When K0.35Na0.65Ba2Nb5O15 is measured, the ferroelectric Curie temperature is 519 °C. Researchers measured Sr4KLiNb10O30 (tungsten bronze) and found that its ferroelectric Curie temperature is 145 °C. When BaTi0.95Sc0.05O3 (ceramic, permittivity peak at 100 kHz, oxygen-deficient (O3-δ), fine-grained) is measured, the ferroelectric Curie temperature is 70 °C. Researchers measured Pb3Fe2WO9 (perovskite) and found that its ferroelectric Curie temperature is -80 °C. Researchers measured K0.5Bi0.5TiO3 (ceramic, perovskite, apparent, permittivity maximum at 10 kHz, relaxor, 91.2% dense) and found that its ferroelectric Curie temperature is 385 °C. Researchers measured Sr0.92Gd0.053Bi4Ti4O15 (Cmc21, ceramic, orthorhombic Aurivillius, with 0.2 wt% Cr2O3 added) and found that its ferroelectric Curie temperature is 555 °C. Researchers measured Ba0.85Ca0.15Ti0.9Zr0.1O3 (ceramic, approximate) and found that its ferroelectric Curie temperature is 82 °C. When K0.5Na0.5NbO3 (ceramic, tetragonal to cubic transition) is measured, the ferroelectric Curie temperature is 385 °C.